formula	unit cell (lab-measured)
NaCa4(BO3)3 (polycrystal)	a = 10.68 Å, b = 11.286 Å, c = 6.485 Å
YBa2Cu3O7 (orthorhombic)	a = 3.82 Å, b = 3.89 Å, c = 11.67 Å
Si2Te3 (hexagonal superstructure cell)	a = 7.422 Å
Cu2SnTe3 (ZnS type)	a = 6.048 Å
AgSbS2 (LiFeO2 structure)	a = 5.647 Å
Bi0.95Er0.05FeO3 (R3c, film, rhombohedral perovskite, nominal composition, coexisting with Pnma phase)	a = 5.563 Å, c = 13.765 Å
Sr(Zn0.5W0.5)O3 (tetragonal)	a = 7.92 Å, c = 8.01 Å
Fe3P (tetragonal)	a = 9.108 Å, c = 4.455 Å
Co (film, fcc, perpendicular to film, 50 nm epitaxial on MgO(001), along [001])	a = 3.54 Å
Ni3Pb2S2 (shandite)	a = 5.576 Å, c = 13.658 Å
CsBi4Te6 (monoclinic)	a = 51.92 Å, b = 4.402 Å, c = 14.512 Å
ZrMn2 (P63/mmc, MgZn2 type (C14))	a = 5.03 Å, c = 8.22 Å
SnSe (β, TlI type, B33, 835 K)	a = 4.31 Å, b = 11.705 Å, c = 4.318 Å
Ni3Sn (P63/mmc, LT, Mg3Cd type)	a = 5.294 Å
CuGaSe2 (I-42d, chalcopyrite)	a = 5.607 Å, c = 11.054 Å
CaZrO3 (orthorhombic perovskite (GdFeO3 type))	a = 5.591 Å, b = 5.762 Å, c = 8.017 Å